| composition | hyperfine field [T], measured |
|---|---|
| Gd2Fe14B (4f site, for Gd, 120 K) | 16 |
| Sr0.7Nd0.3Fe9.7Co0.3O19 (P63/mmc, powder, magnetoplumbite, 4f1 site, nominal Fe-deficient composition, for Fe, 298 K) | 49 |
| Gd2Co14B (8j2 site, for Co, 4.2 K) | 11 |
| FeOOH (goethite, for Fe, 77 K) | 50 |
| Pr2Ba4Cu7O14.5 (powder, planar Cu site, second of two inequivalent, for Cu) | 9.6 |
| ErRh4B4 (dilute nonmagnetic 57Fe impurity site, no applied field, for Fe, 0.38 K) | 0.49 |
| Fe2O3 (α, Fe3+, for Fe, 298 K) | 52 |
| Li0.37Zn0.2Ni0.06Fe2.37O4 (Fd-3m, spinel, tetrahedral A site, for Fe) | 39 |
| Fe0.947Cr0.053H0.90 (9R-type metal lattice, c sites, Fe with no nearest or next-nearest Cr neighbours, for Fe, 4.2 K) | 29 |
| FeGe (P213, cubic B20, saturation value at low temperature, for Fe) | 12 |
| FeOOH (akaganeite (β), second of three sextets, for Fe, 4.2 K) | 48 |
| Y3Fe5O12 (Ia-3d, garnet, octahedral a site, minority orientation (intensity 1 of 3:1:6), for Fe, 300 K) | 48 |
| Dy2Fe23B3 (48e1 site, sample listed as amorphous, for Fe, 298 K) | 27 |
| FeTiO3 (R-3, ilmenite, Fe2+, approximate, for Fe, 5 K) | 4 |
| GdCo4B (6i site, second of two lines, for Co, 4.2 K) | 5.4 |
| FeV2O4 (spinel, A site, low-temperature tetragonal phase, for Fe, 18 K) | 8.3 |